Values from experiment

Q: What bond length has been measured for InMo6S8 (R-3, rhombohedral, shortest intracluster distance, within Mo3 triangle, for Mo-Mo)?
A: 2.702 Å.

Task: give the experimental result for CsUF6 (R-3, KOsF6 type, for Cs-F).
Answer: bond length 3.101 Å

Q: What bond length has been measured for AgI (ZnS-type (zinc blende and wurtzite), for Ag-I)?
A: 2.81 Å.

Task: give the experimental result for LaCo5P3 (Cmcm, for La-La).
Answer: bond length 3.65 Å

Task: give the experimental result for ThOSe (P4/nmm, PbFCl type, for Th-Se).
Answer: bond length 3.16 Å

Q: What bond length has been measured for InOOH (Pmn21, shortest In-O distance, for In-O)?
A: 2.128 Å.

Task: give the experimental result for Nb6Cl15 (within Nb6 octahedron, for Nb-Nb).
Answer: bond length 2.92 Å

Task: give the experimental result for UO2(NO3)2(H2O)6 (shortest bond, in uranyl group, for U-O).
Answer: bond length 1.75 Å

Q: What bond length has been measured for KNa2AuO2 (Pnnm, shorter of two distances, for Na-O)?
A: 2.29 Å.

Task: give the experimental result for Gd (hexagonal, to closest atom out of basal plane, for Gd-Gd).
Answer: bond length 3.58 Å

Q: What bond length has been measured for CsH3(SeO3)2 (phase I, Se(1)-O(1), for Se-O, 298 K)?
A: 1.735 Å.

Task: give the experimental result for Co2SiO4 (olivine, shortest, M(2)-O(2), for Co-O).
Answer: bond length 2.071 Å